Mg (P63/mmc, hcp, given as conductivity, 293 K) | measured | resistivity 4.35 μΩ cm